formula	resistivity (experimental) [μΩ cm]
Fe (high purity, given as conductivity, 300 K)	10
Ni (fcc)	7
Ru (1000 K)	28